compound	bond length (measured) [Å]
CaMnSi2O6 (mean over SiO4 tetrahedra, for Si-O)	1.623
BaIrO3 (I4/mcm, powder, 3C perovskite, high-pressure phase synthesised at 25 GPa, retained at ambient pressure, for Ir-O)	2.023
Te5O4F22 (I41/a, mean, for Te-O)	1.88
Pt ((111) face, atoms of the (111) surface, for Pt-Pt, 4 K)	2.78
GaAs (F-43m, zincblende, for Ga-As)	2.435
KCrF3 (shortest bonds of distorted octahedron, for Cr-F)	2
Ti (for Ti-Ti)	2.915
YBa2Cu3O7 (Pmmm, orthorhombic, in-layer Cu(2)-O(2), for Cu-O)	1.9299
Na3PaF8 (for Pa-F)	2.21
Ag (fcc, for Ag-Ag)	2.889
CuBr (4-coordinated, for Cu-Br)	2.46
PuRu2 (Fd-3m, Cu2Mg type, for Ru-Ru)	2.643
Ca2P2O7 (P41, β, mean over second seven-coordinated metal site, metastable phase, for Ca-O, 298 K)	2.45
CdTe (F-43m, zinc blende, for Cd-Te)	2.805
LiFePO4 (olivine, average Fe-O length, for Fe-O)	2.17
Na2CO3 (β, for Na-O)	2.333
Cu3PS2.36Se1.64 (Cu2 to mixed chalcogen site 1, for Cu-(S,Se))	2.308
KCrF3 (I4/mcm, powder, tetragonal perovskite, shortest of three Jahn-Teller distorted Cr-F bonds, for Cr-F, in the basal plane, 298 K)	1.986
Re (to 6 neighbours in adjacent layers, for Re-Re, 298 K)	2.74
BaMnO3 (P63mc, α, BaNiO3 type, O(II) site, for Ba-O)	2.86
O(HgI)2(HgOH)ClO4 (Hg to hydroxyl oxygen, for Hg-O)	1.98
SiO2 (hexagonal, for Si-O)	1.62
TiO2 (P42/mnm, rutile, four shorter bonds of the octahedron, for Ti-O)	1.944
In2Se (In2Se type, two-coordinate In, In-Se chains, for In-Se)	2.72
MgP4 (P21/c, CdP4 type, shortest, for P-P)	2.18
OsAs2 (Pnnm, powder, marcasite, two of the six bonds, for Os-As)	2.452
Ru (cph, for Ru-Ru)	2.65
Ca0.846Dy0.154S1.077 (Fm-3m, powder, NaCl type, mean cation-S distance, cation vacancies, prepared at 1200 C, for (Ca,Dy)-S)	2.84
NH4BrICl (for I-Cl)	2.91
Rb2S (Fm-3m, fluorite structure, for Rb-S)	3.31
Hf (P63/mmc, A3 (hcp), shorter of two near-neighbour distances, for Hf-Hf, 298 K)	3.127
La2CuO4 (T, four short in-plane bonds, for Cu-O)	1.894